Reported measurements

ZrO2 (1s, bulk oxide peak, oxide grown on metal, for O) | measured | core-level binding energy 530.2 eV
Bi (5p3/2, for Bi) | measured | core-level binding energy 92.6 eV
Ga2O3 (3d, for Ga) | measured | core-level binding energy 19.7 eV
Al2O3 (amorphous, film, Al 2p, as-sputtered dense film surface, no etching, for Al) | measured | core-level binding energy 74.4 eV
CdO (4d, relative to vacuum, charging corrected, for Cd) | measured | core-level binding energy 16.8 eV
Te (4p, for Te) | measured | core-level binding energy 103.3 eV
Ga2O3 (3d5/2, C 1s set at 284.9 eV, for Ga) | measured | core-level binding energy 20.2 eV
Sm (5s, for Sm) | measured | core-level binding energy 37.4 eV
Pd (3d3/2, for Pd) | measured | core-level binding energy 340.8 eV
NiCo2O4 (spinel, O 1s, lattice oxygen (metal-oxygen bonds), for O) | measured | core-level binding energy 529.6 eV
SiO2 (1s, C 1s at 284.8 eV, for O) | measured | core-level binding energy 532.9 eV
Ru (3d3/2, for Ru) | measured | core-level binding energy 284 eV
Mo (3d5/2, for Mo) | measured | core-level binding energy 228 eV
Na2CO3 (film, O 1s, component of SEI layer on hard carbon, before sputtering, for O) | measured | core-level binding energy 531 eV
Na (2s, relative to Fermi level, for Na) | measured | core-level binding energy 63.5 eV
Er (5p1/2, for Er) | measured | core-level binding energy 31.4 eV
K2SiF6 (3p, charging-corrected, relative to vacuum, for K) | measured | core-level binding energy 22.9 eV
WO3 (amorphous, film, 4f5/2, for W) | measured | core-level binding energy 38.2 eV
Cr2O3 (2p3/2, for Cr) | measured | core-level binding energy 577 eV
FeS (Fe 3p, C 1s reference 285 eV, for Fe) | measured | core-level binding energy 55.8 eV
La2O3 (film, 1s, approximate peak position, buried under La hydroxide layer, for O) | measured | core-level binding energy 529 eV
BN (film, 1s, ion-beam-deposited film, boron-rich with minor carbide, for N) | measured | core-level binding energy 397.9 eV
V (2p3/2, for V) | measured | core-level binding energy 512.4 eV
Cd (4s, for Cd) | measured | core-level binding energy 108 eV